Experimental results

When Y2Co14B (8j2 site, for Co, 4.2 K) is measured, the hyperfine field is 11.49 T. When NpCo2Si2 (for Np, 4.2 K) is measured, the hyperfine field is 287 T. When Fe0.99Au0.01 (isolated Au impurity in ferromagnetic Fe, for Au, 11 K) is measured, the hyperfine field is 126 T. When DyCo2Fe2B (6i1 site, for Fe, 85 K) is measured, the hyperfine field is 18.3 T. Researchers measured Mn0.9Fe0.1Te2 (Pa-3, powder, pyrite, for Fe, 85 K) and found that its hyperfine field is 2.76 T. Researchers measured Fe (dilute impurity in iron host, for Bi) and found that its hyperfine field is 119.1 T. When Sm3Fe24Cr5 (Fe site type 2, for Fe, 4.2 K) is measured, the hyperfine field is 23.2 T. Researchers measured Fe3Al0.5Si0.5 (Fe with 8 Fe nearest neighbours (B site), for Fe, 298 K) and found that its hyperfine field is 29.87 T.